Values from experiment

| compound | resistivity [μΩ cm], experimental |
|---|---|
| Cr (film, metal coating) | 13 |
| Pt0.6466Ir0.3534 (polycrystal, annealed) | 36 |
| Pt (1473 K) | 46 |
| Fe4.2Co69Ta1.8B17Si8 (amorphous) | 126 |
| Ni (1273 K) | 50 |
| Ti0.744Al0.256 (polycrystal, annealed 330 h at 900 C, furnace cooled, 298 K) | 110 |
| Re (293 K) | 19 |
| Cu0.284Ni0.716 (polycrystal, 350 K) | 45 |